## AgBr (for Br, 605 to 643 K)
Experimental results
diffusion prefactor D0: 30000 cm²/s

## Fe (α, for Nb, 1053 to 1163 K)
Experimental results
diffusion prefactor D0: 91 cm²/s

## Si (intrinsic, substitutional dopant, for As)
Experimental results
diffusion prefactor D0: 24 cm²/s

## KBr (infinite dilution, for Tl, 623 to 783 K)
Experimental results
diffusion prefactor D0: 50 cm²/s

## Cr (for Cr, 1073 to 2093 K)
Experimental results
diffusion prefactor D0: 1300 cm²/s

## GaAs (intrinsic, As-rich 1 atm; 4 eV group of bimodal data, fit includes Al-Ga interdiffusion, for Ga)
Experimental results
diffusion prefactor D0: 7 cm²/s

## GaAs (for Mg, 1198 to 1373 K)
Experimental results
diffusion prefactor D0: 0.03 cm²/s

## Fe (δ, for O)
Experimental results
diffusion prefactor D0: 0.0371 cm²/s

## W (bcc, volume diffusion, for Th)
Experimental results
diffusion prefactor D0: 1 cm²/s

## PbSe (undoped, for Pb)
Experimental results
diffusion prefactor D0: 5e-06 cm²/s

## GaSb (for Sn)
Experimental results
diffusion prefactor D0: 2.4e-05 cm²/s

## Ni (Fm-3m, fcc, self-diffusion, for Ni, 1123 to 1373 K)
Experimental results
diffusion prefactor D0: 0.48 cm²/s

## Be (combined ion backscattering and 64Cu tracer data, for Cu, along a, 693 to 1273 K)
Experimental results
diffusion prefactor D0: 0.416 cm²/s

## Er (P63/mmc, hcp (A3), for Er, in the basal plane, 1475 to 1685 K)
Experimental results
diffusion prefactor D0: 4.51 cm²/s

## Nb (for O)
Experimental results
diffusion prefactor D0: 0.0042 cm²/s

## Si (substitutional, for Sn)
Experimental results
diffusion prefactor D0: 32 cm²/s

## Au (for Hg, 500 to 1030 K)
Experimental results
diffusion prefactor D0: 0.116 cm²/s

## CoFe (polycrystal, γ, for Fe, 1285 to 1437 K)
Experimental results
diffusion prefactor D0: 1.26 cm²/s

## GaSb (component II of two, for Fe, 773 to 923 K)
Experimental results
diffusion prefactor D0: 500 cm²/s

## Ge (interstitial diffusion, for Cu, 1023 to 1173 K)
Experimental results
diffusion prefactor D0: 0.00019 cm²/s

## Ag (for Tl)
Experimental results
diffusion prefactor D0: 0.15 cm²/s

## U (γ, for Mn, 1050 to 1350 K)
Experimental results
diffusion prefactor D0: 0.00018 cm²/s

## Cu0.696Zn0.304 (for Zn, 873 to 1173 K)
Experimental results
diffusion prefactor D0: 0.73 cm²/s

## Ti (Im-3m, β (bcc), high-temperature range of non-Arrhenius data, single-process fit, for Cr, 1673 to 1923 K)
Experimental results
diffusion prefactor D0: 0.063 cm²/s